By experiment, one obtains for Cs (at 488 nm) an extinction coefficient of 0.68.
By experiment, one obtains for TiN0.4C0.6 (at 600 nm) an extinction coefficient of 2.
By experiment, one obtains for SiO2 (at 8200 nm, quartz, along c) an extinction coefficient of 0.58352.
Measurements on Ag (at 400 nm, 298 K) yield an extinction coefficient of 1.95.
Measurements on Cu (film, at 650 nm, thin film deposited in vacuum) yield an extinction coefficient of 3.57.
By experiment, one obtains for Si (film, at 10000 nm, polycrystalline, P-implanted 1.6e15 cm-2, annealed, 298 K) an extinction coefficient of 0.0223.
By experiment, one obtains for Pt (film, at 398.2 nm, electrolytically deposited) an extinction coefficient of 2.97.
By experiment, one obtains for NbSi2 (P6222, at 619.9 nm, C40, in the basal plane) an extinction coefficient of 2.986.
By experiment, one obtains for GaAs (at 206.6 nm, pseudo-optical function, no overlayer correction) an extinction coefficient of 2.472.
Measurements on GaP (at 10600 nm, 298 K) yield an extinction coefficient of 0.002.
By experiment, one obtains for AgSbTe2 (Fm-3m, film, at 650 nm, rock salt) an extinction coefficient of 3.5.
By experiment, one obtains for ThO2 (film, at 240 nm) an extinction coefficient of 0.005.
Measurements on Ge (at 619 nm, bulk sample) yield an extinction coefficient of 0.9.
By experiment, one obtains for Au (at 400 nm) an extinction coefficient of 1.785.
Measurements on Au (film, at 301 nm) yield an extinction coefficient of 1.889.
Measurements on Au (film, at 440 nm) yield an extinction coefficient of 1.85.
By experiment, one obtains for Nb (at 1600 nm, bulk sample) an extinction coefficient of 7.13.
Measurements on GaAs (at 399.8 nm, intrinsic, 298 K) yield an extinction coefficient of 2.146.
By experiment, one obtains for Ag (film, at 700 nm) an extinction coefficient of 4.6.
By experiment, one obtains for Pb (at 488 nm) an extinction coefficient of 3.27.
By experiment, one obtains for Si (at 206.6 nm) an extinction coefficient of 2.77.
By experiment, one obtains for Fe (film, at 650 nm) an extinction coefficient of 3.37.
Measurements on Mo (film, about 630 nm implied by the tabulated k and absorptivity) yield an extinction coefficient of 3.84.
Measurements on Au (at 550 nm, bulk metal) yield an extinction coefficient of 2.37.